ZnO (298 K) | experimental | band gap 3.3 eV
CuAlSe2 (I-42d, chalcopyrite, direct) | experimental | band gap 2.7 eV
GaInP2 (p-type) | experimental | band gap 1.8 eV
Si (low temperature band edge) | experimental | band gap 1.2 eV
GaP (F-43m, zincblende, indirect, X, 300 K) | experimental | band gap 2.3 eV
ZnSe (wurtzite, direct, 300 K) | experimental | band gap 2.8 eV
PbTe (Fm-3m, NaCl type, at L) | experimental | band gap 0.3 eV
In0.14Ga0.86N (film, pseudomorphic (strained) on GaN, photoreflection) | experimental | band gap 3.0 eV
CuInS2 (roquesite, direct, electroreflectance, 300 K) | experimental | band gap 1.5 eV
Cu2O (from exciton series limit, optical absorption, 77 K) | experimental | band gap 2.2 eV
PbGeS3 (monoclinic) | experimental | band gap 2.6 eV
PbSe (Fm-3m, rocksalt, direct, bulk) | experimental | band gap 0.3 eV
Bi2O3 | experimental | band gap 2.9 eV
ZnTe (zincblende, 300 K) | experimental | band gap 2.1 eV
ZnSnO3 (R3c) | experimental | band gap 3.4 eV
AlN (hexagonal, 293 K) | experimental | band gap 5.9 eV
CuGaSe2 (chalcopyrite) | experimental | band gap 1.7 eV
MnSi1.73 (p-type degenerate, approximate, possibly affected by impurities, resistivity vs temperature) | experimental | band gap 0.7 eV
Na2KSb (p-type, photoconductivity) | experimental | band gap 1.1 eV
Zn0.97Mg0.03Se | experimental | band gap 2.7 eV
Ba2.67La0.33Sn0.67Sb2.33Se8 (orthorhombic) | experimental | band gap 0.8 eV
Bi12SiO20 (powder, phase in a mixed-phase bismuth silicate powder) | experimental | band gap 3.0 eV
KI (Fm-3m, NaCl structure) | experimental | band gap 6.1 eV
(CuIn)0.09Zn1.82S2 (powder, Pt-loaded photocatalyst) | experimental | band gap 2.3 eV
Hg0.7Cd0.3Te (direct, low temperature) | experimental | band gap 0.2 eV
P (black phosphorus, direct, multilayer flake about 30 nm thick) | experimental | band gap 0.3 eV
GdB66 (electrical conductivity) | experimental | band gap 0.9 eV
GaAs (F-43m, zincblende, 0 K) | experimental | band gap 1.5 eV
In2Ga2ZnO7 (amorphous, film, nominal composition from sputtering target) | experimental | band gap 3.3 eV
AlAs (298 K) | experimental | band gap 2.2 eV
Sb2Te3 (trigonal, indirect, 298 K) | experimental | band gap 0.2 eV
UO2 (approximate value) | experimental | band gap 1.9 eV